{"formula": "C (diamond, indenter tip value used in nanoindentation analysis)", "source": "experimental", "Poisson's ratio": 0.07}
{"formula": "Sm2O3 (293 K)", "source": "experimental", "Poisson's ratio": 0.32}
{"formula": "Zr (polycrystal, arc-melted sponge Zr, 298 K)", "source": "experimental", "Poisson's ratio": 0.35}
{"formula": "Zr (polycrystal, hcp, 97.6% purity, textured)", "source": "experimental", "Poisson's ratio": 0.33}
{"formula": "Al2O3 (ceramic, sintered, bulk density 3.8)", "source": "experimental", "Poisson's ratio": 0.23}
{"formula": "U (293 K)", "source": "experimental", "Poisson's ratio": 0.22}
{"formula": "Ag", "source": "experimental", "Poisson's ratio": 0.37}
{"formula": "W (body-centered cubic)", "source": "experimental", "Poisson's ratio": 0.284}
{"formula": "Ir (Fm-3m, fcc, annealed, 298 K)", "source": "experimental", "Poisson's ratio": 0.26}
{"formula": "CsBr (polycrystal, Hill average computed from single-crystal elastic constants, 300 K)", "source": "experimental", "Poisson's ratio": 0.259}
{"formula": "CsBr (adiabatic, Hill average of single-crystal elastic constants, 298 K)", "source": "experimental", "Poisson's ratio": 0.263}
{"formula": "CsI (polycrystal, cubic, polycrystal average from single-crystal data, 293 K)", "source": "experimental", "Poisson's ratio": 0.27}
{"formula": "Ti2AlC (polycrystal)", "source": "experimental", "Poisson's ratio": 0.19}
{"formula": "Ti0.75Zr0.25NiSn (polycrystal, half-Heusler)", "source": "experimental", "Poisson's ratio": 0.268}
{"formula": "CaLa2S4 (I-43d, ceramic, cubic Th3P4 type)", "source": "experimental", "Poisson's ratio": 0.26}
{"formula": "RbCl (polycrystal, cubic, polycrystalline average calculated from single-crystal elastic data, 293 K)", "source": "experimental", "Poisson's ratio": 0.29}
{"formula": "Ti", "source": "experimental", "Poisson's ratio": 0.359}
{"formula": "ZnO (polycrystal, hexagonal, polycrystal average from single-crystal data, 293 K)", "source": "experimental", "Poisson's ratio": 0.358}
{"formula": "Be", "source": "experimental", "Poisson's ratio": 0.025}
{"formula": "Pd (Fm-3m, polycrystal, fcc, derived from measured elastic moduli)", "source": "experimental", "Poisson's ratio": 0.39}
{"formula": "Tb (hcp)", "source": "experimental", "Poisson's ratio": 0.255}
{"formula": "AgI (β)", "source": "experimental", "Poisson's ratio": 0.4}
{"formula": "LiYF4 (laser rod material)", "source": "experimental", "Poisson's ratio": 0.33}
{"formula": "Pd64Ni16P20 (amorphous)", "source": "experimental", "Poisson's ratio": 0.4}
{"formula": "NaCl (Fm-3m, rock salt, Hill average from single-crystal constants, 297 K)", "source": "experimental", "Poisson's ratio": 0.252}
{"formula": "LiCl (Fm-3m, polycrystal, NaCl structure, Voigt-Reuss-Hill average of single-crystal constants, 298 K)", "source": "experimental", "Poisson's ratio": 0.248}
{"formula": "Al2O3 (ceramic, 99.5% purity, 3.9 g/cm3, grain size 6 um)", "source": "experimental", "Poisson's ratio": 0.22}
{"formula": "SiO2 (P42/mnm, stishovite, isotropic aggregate average from single-crystal elastic constants, 298 K)", "source": "experimental", "Poisson's ratio": 0.217}
{"formula": "NiFe2O4 (polycrystal, 298 K)", "source": "experimental", "Poisson's ratio": 0.327}
{"formula": "Ti (polycrystal, commercially typical pure metal)", "source": "experimental", "Poisson's ratio": 0.34}
{"formula": "Pb (approximate)", "source": "experimental", "Poisson's ratio": 0.43}
{"formula": "Gd3Ga5O12 (Ia-3d, garnet, average from measured elastic constants)", "source": "experimental", "Poisson's ratio": 0.28}